Experiments find that S (293 K) has a density of 2.05 g/cm³.
Experiments find that Ne (solid) has a density of 1.51 g/cm³.